Laboratory data

Q: What unit cell has been measured for HBr (face-centred cubic, 115 to 120 K)?
A: a = 5.76 Å.

Task: give the experimental result for CeCO3F (P-62c, bastnäsite, natural mineral, mixed rare earths).
Answer: unit cell a = 7.117 Å

Q: What unit cell has been measured for PbTeCl2 (kolarite)?
A: a = 5.93 Å, b = 3.25 Å, c = 3.89 Å.

Q: What unit cell has been measured for HfB (orthorhombic)?
A: a = 6.517 Å, b = 3.218 Å, c = 4.919 Å.

Q: What unit cell has been measured for UHg2 (P6/mmm, C32)?
A: a = 4.99 Å, c = 3.23 Å.

Task: give the experimental result for CePt0.95Ga3.05 (CePt0.95Ga3.05 type).
Answer: unit cell a = 6.1 Å, b = 6.113 Å, c = 10.512 Å

Q: What unit cell has been measured for Ag2CO3 (monoclinic)?
A: a = 4.83 Å, b = 9.52 Å, c = 3.23 Å.

Task: give the experimental result for HgPb2 (body-centred tetragonal).
Answer: unit cell c = 4.512 Å